TaB2 (hexagonal) by measurement -> melting point 3150 °C
BeI2 by measurement -> melting point 490 °C
Rn by measurement -> melting point -72 °C
XeF6 (solid) by measurement -> melting point 46 °C
GeBr2 by measurement -> melting point 122 °C
CoCl2 (in hydrogen chloride gas) by measurement -> melting point 724 °C
CaSO4 by measurement -> melting point 1449 °C
KSn5Bi5Se13 (monoclinic, congruent) by measurement -> melting point 672 °C